Measured properties

- (ZnS)0.98(CuFeS2)0.02 (F-43m, zincblende): unit cell (measured) a = 5.41 Å